Experimental results

compound & method & melting point [°C] \\
\hline
W & experiment & 3425 \\
PbBr2 (Pnma, orthorhombic) & experiment & 373 \\